composition & method & density [g/cm³] \\
\hline
Na2CrO4(H2O)10 (298 K) & experiment & 1.483 \\
BiI3 (293 K) & experiment & 5.64 \\
K0.17Ca0.42Co(H2O)2(BP2O8)(H2O) (hexagonal, calculated from X-ray cell) & experiment & 2.722 \\
Al2Si4O10(OH)2 (pyrophyllite) & experiment & 2.84 \\
NaAlSiO4 (nepheline, hexagonal, 298 K) & experiment & 2.623 \\
Dy (hcp, 293 K) & experiment & 8.55 \\
TlCl (298 K) & experiment & 7.018 \\
Er3Al2 & experiment & 7.339 \\